Measured properties

- Pb0.94Li0.03Al0.03ZrO3 (film, perovskite, temperature of permittivity maximum, diffuse relaxor-like transition): ferroelectric Curie temperature (measured) 173.9 °C
- PbTiO3 (perovskite, approximate value): ferroelectric Curie temperature (measured) 500 °C
- SbSI (approximate): ferroelectric Curie temperature (measured) 15.7 °C
- BaTiO3 (ceramic): ferroelectric Curie temperature (measured) 116 °C